{"formula": "TiB2 (ceramic, hot pressed, 94.4% dense, 1173 K)", "source": "measured", "Vickers hardness [GPa]": 7.2}
{"formula": "BN (polycrystal, cubic, coarse-grained end of grain-size series)", "source": "measured", "Vickers hardness [GPa]": 40}
{"formula": "BaTiO3 (polycrystal)", "source": "measured", "Vickers hardness [GPa]": 6}
{"formula": "BaSnO3 (Pm-3m, ceramic, cubic perovskite)", "source": "measured", "Vickers hardness [GPa]": 5}
{"formula": "MoSi2 (polycrystal, as-received, load 2000 mN)", "source": "measured", "Vickers hardness [GPa]": 10.84}
{"formula": "BaSnO3", "source": "measured", "Vickers hardness [GPa]": 5}
{"formula": "ZnS (multispectral grade)", "source": "measured", "Vickers hardness [GPa]": 1.5}
{"formula": "Ti2SC (polycrystal, 211 MAX phase, 300 N load, 3-5 um grains)", "source": "measured", "Vickers hardness [GPa]": 7.5}